[measured] Ca2SiO4 (P63/mmc, powder, α, 1818 K): density = 2.9 g/cm³
[measured] CaZrAl9O15(BO3) (painite, specific gravity of natural gem): density = 4 g/cm³
[measured] YS (Fm-3m, polycrystal, NaCl type): density = 4.8 g/cm³
[measured] LuSi2: density = 7.8 g/cm³
[measured] SrO2(H2O)8: density = 1.9 g/cm³
[measured] MnGaF5(H2O)7 (orthorhombic): density = 2.2 g/cm³
[measured] Sr(Cr0.5Re0.5)O3 (perovskite-type): density = 7.1 g/cm³
[measured] Al3(PO4)2(OH)3(H2O)4 (coeruleolactite): density = 2.6 g/cm³